Cd0.22Hg0.78Te (film, 1.4e+16 carriers per cm³, p-type, vacancy-doped by annealing, MBE layer, Hall, 77 K) | measured | hole mobility 480 cm²/(V s)
InAs (highest value obtained, drift, 300 K) | measured | hole mobility 450 cm²/(V s)
CdAs2 (300 K) | measured | hole mobility 100 cm²/(V s)
Sb2Te3 (film, 1.4e+19 carriers per cm³, 59.1% Te, deposited at 180 C, Hall) | measured | hole mobility 143.2 cm²/(V s)